{"formula": "GaAs (F-43m, zinc blende)", "source": "experimental", "zone-centre TO phonon [cm⁻¹]": 273}
{"formula": "RbBr (Fm-3m, NaCl structure)", "source": "experimental", "zone-centre TO phonon [cm⁻¹]": 87.6}
{"formula": "Al0.54Ga0.46As (AlAs-like mode)", "source": "experimental", "zone-centre TO phonon [cm⁻¹]": 361.5}
{"formula": "LiBr (film)", "source": "experimental", "zone-centre TO phonon [cm⁻¹]": 171}
{"formula": "AgBr (290 K)", "source": "experimental", "zone-centre TO phonon [cm⁻¹]": 79.5}
{"formula": "BN (polycrystal, cubic, 300 K)", "source": "experimental", "zone-centre TO phonon [cm⁻¹]": 1056}
{"formula": "GaP (300 K)", "source": "experimental", "zone-centre TO phonon [cm⁻¹]": 367}
{"formula": "KBr", "source": "experimental", "zone-centre TO phonon [cm⁻¹]": 113}